- V2O5 (semiconducting state): band gap (measured) 2.24 eV
- CuInSe2 (direct, 298 K): band gap (measured) 1.05 eV
- In2O3(ZnO)9 (lamellar, wurtzite-type ZnO slabs interspersed with InO3 lamella): band gap (measured) 2.7 eV
- KCl (direct): band gap (measured) 8.7 eV